Values from experiment

Experiments find that V (film) has a superconducting temperature of 6.02 K. Experiments find that Cr3Ge (Pm-3n, A15) has a superconducting temperature of 1.2 K. Experiment gives Am (β, phase assignment uncertain) a superconducting temperature of 1 K. Experiment gives Rh4Sn13Y3 (cP40) a superconducting temperature of 3.2 K. Experiments find that ZrRuP (hexagonal ZrRuSi type, onset) has a superconducting temperature of 13 K. Experiment gives Ge10Ir4Lu5 (Sc5Co4Si10 type) a superconducting temperature of 2.6 K. Experiment gives Hg3Li a superconducting temperature of 1.7 K. Experiments find that Y0.28Nd0.16Sm0.18Eu0.18Gd0.20Ba2Cu3O7 (polycrystal, oxygen content 7-δ, nominal composition) has a superconducting temperature of 93 K. Experiment gives Ag5Pb2O6 (diamagnetic transition, superconductivity probable but not confirmed) a superconducting temperature of 0.048 K. Experiment gives V3Ni (Pm-3n, A15) a superconducting temperature of 0.3 K. Experiments find that Hf21.0Mo19.8Nb20.0Ti19.1Zr20.1 (Im-3m, bcc) has a superconducting temperature of 4.1 K. Experiment gives V3Sb (Pm-3n, A15) a superconducting temperature of 0.8 K. Experiment gives Zr0.65Pd0.35 (amorphous, liquid quenched) a superconducting temperature of 3.5 K. Experiment gives CW2 (cubic, f.c.) a superconducting temperature of 5.2 K. Experiment gives Tl2Ba2Ca2Cu3O10 (Tl-2223, Tl content raised by higher Tl vapour pressure) a superconducting temperature of 127.6 K. Experiments find that Er0.5Mo6Se8 (powder, transition width 0.30 K) has a superconducting temperature of 6.41 K. Experiment gives V3Si (A-15, sample #39, residual resistivity 1.4 uohm cm) a superconducting temperature of 16.8 K. Experiment gives (Bi0.92Pb0.17)2Sr1.91Ca2.03Cu3.06O10 (oxygen content 10+delta) a superconducting temperature of 104 K. Experiment gives AuIn2 a superconducting temperature of 0.207 K. Experiments find that K0.8Fe2Se2 has a superconducting temperature of 30 K. Experiment gives URu2Si2 (zero pressure, from pressure phase diagram) a superconducting temperature of 1.2 K. Experiments find that InPd has a superconducting temperature of 0.7 K. Experiments find that CeCo1.67Rh0.33 (Fd-3m, C15) has a superconducting temperature of 0.47 K. Experiment gives Tl2Ba2Ca2Cu3O10 (Tl-2223, approximate) a superconducting temperature of 125 K.